As measured, MgCe (Pm-3m, CsCl type) is found to have a unit cell of a = 3.9 Å. La6CdGe2S14 (polycrystal) was studied experimentally, and its unit cell equals a = 10.389 Å, c = 5.814 Å. As measured, AlP (F-43m, B3) is found to have a unit cell of a = 5.5 Å. Ag0.858In0.142 (powder, 315 K) was studied experimentally, and its unit cell equals a = 4.134 Å. Cu7.82SiS5.82Br0.18 (cubic) was studied experimentally, and its unit cell equals a = 9.836 Å. As measured, ThBC (P4122) is found to have a unit cell of a = 3.762 Å, c = 25.246 Å. TlMnF3 (perovskite) was studied experimentally, and its unit cell equals a = 4.25 Å. Nd4Br6S3 (c-unique monoclinic setting, gamma 94.65 deg) was studied experimentally, and its unit cell equals c = 6.837 Å. ZnP4 (P41212) was studied experimentally, and its unit cell equals a = 5.015 Å, c = 14.54 Å. As measured, CeCO3F (P-62c, bastnäsite, natural mineral, mixed rare earths) is found to have a unit cell of c = 9.762 Å. As measured, InP (F-43m, zincblende, 300 K) is found to have a unit cell of a = 5.87 Å. As measured, CaCrO4 (I41/amd, H0_3 type) is found to have a unit cell of a = 7.26 Å, c = 6.35 Å. As measured, InN (P63mc, wurtzite, 298 K) is found to have a unit cell of a = 3.538 Å, c = 5.704 Å. Co2TiSn (Fm-3m, powder, AlCu2Mn type) was studied experimentally, and its unit cell equals a = 6.06 Å. As measured, SmN (Fm-3m, NaCl type) is found to have a unit cell of a = 5.048 Å. As2Te3 (monoclinic) was studied experimentally, and its unit cell equals a = 14.339 Å, b = 4.006 Å, c = 9.873 Å. As measured, CeFe10Mo2 (I4/mmm, ThMn12 type) is found to have a unit cell of a = 8.567 Å, c = 4.786 Å. As measured, Pb2As2O7 is found to have a unit cell of a = 6.86 Å, b = 7.13 Å, c = 12.93 Å. As measured, Cu3As (D0_21, synthetic) is found to have a unit cell of a = 7.09 Å, c = 7.23 Å. SnF4 (tetragonal) was studied experimentally, and its unit cell equals a = 5.71 Å. As measured, S3Sb2 (S3Sb2 type, Pbnm setting) is found to have a unit cell of a = 11.25 Å, b = 11.33 Å, c = 3.84 Å. ThO2 (thorianite) was studied experimentally, and its unit cell equals a = 5.62 Å. As measured, Na2S (Fm-3m, antifluorite) is found to have a unit cell of a = 6.526 Å. NbSSe (P63/mmc, 2Ha-NbS2 type) was studied experimentally, and its unit cell equals a = 3.382 Å, c = 12.321 Å. Sb0.92V1.08O4 (P42/mnm, powder, rutile, average commensurate cell, 60 K) was studied experimentally, and its unit cell equals a = 4.607 Å, c = 3.081 Å. As measured, CsNH2 (Pm-3m, CsCl type, high-temperature phase, 323 K) is found to have a unit cell of a = 4.063 Å. Ag0.735InGeSe4 (tetragonal) was studied experimentally, and its unit cell equals a = 5.768 Å, c = 10.827 Å. As measured, Mg3(BO3)2 (kotoite) is found to have a unit cell of a = 5.401 Å, b = 8.422 Å, c = 4.507 Å. Rb2CuCl4(H2O)2 (H4_1) was studied experimentally, and its unit cell equals c = 8.02 Å. Bi2O3 (α) was studied experimentally, and its unit cell equals c = 7.5 Å. KB5O8 (β) was studied experimentally, and its unit cell equals c = 14.745 Å. As measured, KCl (fcc, 298 K) is found to have a unit cell of a = 6.293 Å.